Task: give the experimental result for Cu (hard drawn).
Answer: linear thermal expansion coefficient 16.8 10⁻⁶/K